Reported measurements

[lab-measured] ZrW2O8: linear thermal expansion coefficient = -8.7 10⁻⁶/K